Reported measurements

According to lab measurements, Co (at 590 nm, along c) has a refractive index of 2.13. In the laboratory, MnSiO3 (rhodonite, natural gem crystal, greatest principal value) shows a refractive index of 1.752. In the laboratory, NH4Ce(SO4)2 (at 589 nm, obtained at 70 C in solubility study, least principal value) shows a refractive index of 1.602. According to lab measurements, Te (at 4000 nm, trigonal, along c) has a refractive index of 6.372. In the laboratory, NH4H2AsO4 (at 589.3 nm, along c) shows a refractive index of 1.522. According to lab measurements, Ca12Al14O33 (cubic, anhydrous) has a refractive index of 1.616. In the laboratory, SiO2 (amorphous, at 1529.52 nm, fused silica, 744 K) shows a refractive index of 1.4496. In the laboratory, C (Fd-3m, polycrystal, at 10000 nm, diamond, CVD diamond) shows a refractive index of 2.375. In the laboratory, SiO2 (amorphous, at 656.3 nm, synthetic fused silica) shows a refractive index of 1.4564. In the laboratory, C (Fd-3m, at 1030 nm, diamond) shows a refractive index of 2.39. According to lab measurements, ZnO (P63mc, wurtzite, average between LO phonon and gap (n infinity), along c, 298 K) has a refractive index of 1.94. According to lab measurements, CaS2O6(H2O)4 (at 589 nm, in the basal plane) has a refractive index of 1.5496.